compound	thermal conductivity (measured) [W/(m K)]
Cd3As2 (2e+18 carriers per cm³, undoped, 300 K)	2.8